compound & method & effective paramagnetic moment [μB] \\
\hline
EuPb3 (Pm-3m, AuCu3 type, for Eu) & experiment & 7.5 \\
ThMn2Si2 (I4/mmm, tetragonal, for Mn) & experiment & 2.4 \\
ReF5 (from susceptibility at T, no Weiss correction, for Re, 231 K) & experiment & 1.3 \\
Cs2CoF6 (Cs2SiF6 type, temperature-dependent moment, at 294 K, for Co, 294 K) & experiment & 2.97 \\
GdMn12 (I4/mmm, ThMn12 type, from data above the Neel temperature; small Mn contribution included, for Gd) & experiment & 7.92 \\
Bi1.6Fe0.35Ti2O7 (Fd-3m, pyrochlore, oxygen-deficient, O7-δ; moment at the stated temperature, for Fe, 180 K) & experiment & 4.99 \\
Cs2Fe(SO4)2(H2O)6 (for Fe, 299 K) & experiment & 5.39 \\
PrSi2 (α, orthorhombic, for Pr) & experiment & 3.38 \\
AmO2 (Fm-3m, polycrystal, fluorite, higher-temperature Curie-Weiss region, for Am, 50 to 100 K) & experiment & 1.5 \\
Co(NO3)2(H2O)6 (fit above 8 K, for Co) & experiment & 4.58 \\
Cr11Ge19 (for Cr) & experiment & 2.55 \\
Pr6O11 (for Pr, 296 K) & experiment & 2.77 \\
TmTe (Fm-3m, NaCl structure, for Tm) & experiment & 4.96 \\
Cu0.9872Mn0.0128 (annealed, quenched-melt ingot, for Mn) & experiment & 5.2 \\
GdCo2B2 (for Gd) & experiment & 7.96 \\
BaFe4As12 (Im-3, filled skutterudite, for Fe) & experiment & 1.46 \\
K3MnF6 (for Mn, 298 K) & experiment & 4.95 \\
Ce (Fm-3m, γ, fcc, Curie-Weiss fit above 0 °C, for Ce) & experiment & 2.52 \\
Ni(NH3)6Cl2 (for Ni) & experiment & 3.11 \\
CeSn3 (Pm-3m, Cu3Au type, for Ce) & experiment & 2.8 \\
Pd0.98Gd0.02 (for Gd) & experiment & 7.6 \\
UBi (for U) & experiment & 4.06 \\
Sc2MnRh5B2 (P4/mbm, ordered Ti3Co5B2 type, Curie-Weiss fit above 300 K, for Mn) & experiment & 4.2 \\
SmCo2Ge2 (for Sm) & experiment & 1.12 \\